Values from experiment

Researchers measured Zr (β, bcc, low-temperature term of two-exponential fit, for Zr) and found that its activation energy of diffusion is 116 kJ/mol.
Researchers measured Pb (for Au, 367 to 598 K) and found that its activation energy of diffusion is 39 kJ/mol.
Researchers measured Cu2O (for Ag, 1073 to 1323 K) and found that its activation energy of diffusion is 116 kJ/mol.
When SiO2 (for He, 293 K) is measured, the activation energy of diffusion is 23 kJ/mol.
When Fe2O3 (representative literature value, for Fe) is measured, the activation energy of diffusion is 413 kJ/mol.
Researchers measured Ge (for Li, 900 to 1200 K) and found that its activation energy of diffusion is 49 kJ/mol.
When NiO (volume diffusion, for Co) is measured, the activation energy of diffusion is 227 kJ/mol.
Researchers measured Cd (P63/mmc, hcp, self-diffusion, for Cd, along c) and found that its activation energy of diffusion is 78 kJ/mol.
When Fe0.8025Cr0.1975 (polycrystal, α, paramagnetic, for Fe, 963 to 1098 K) is measured, the activation energy of diffusion is 208 kJ/mol.
When Ti (polycrystal, β, first (high-Q) term of two-exponential fit, for P, 1218 to 1873 K) is measured, the activation energy of diffusion is 237 kJ/mol.
Researchers measured Zn (for Ga, in the basal plane, 513 to 676 K) and found that its activation energy of diffusion is 76 kJ/mol.
When Cu (Fm-3m, fcc, for Cu) is measured, the activation energy of diffusion is 196 kJ/mol.
Researchers measured Fe0.75Mn0.25 (chemical interdiffusion coefficient, for Mn, 1123 to 1573 K) and found that its activation energy of diffusion is 249 kJ/mol.
When SiO2 (amorphous, vitreous silica, molecular diffusion, D = D'T exp(-Q/RT), for O2) is measured, the activation energy of diffusion is 105 kJ/mol.
When Mg2SiO4 (olivine, self-diffusion, for O) is measured, the activation energy of diffusion is 290 kJ/mol.
When Ni0.908W0.092 (polycrystal, for W, 1373 to 1568 K) is measured, the activation energy of diffusion is 312 kJ/mol.